Laboratory data

Experiment gives Fe2.4Ti0.6O4 (titanomagnetite) a magnetic anisotropy constant of 0.00202 MJ/m³.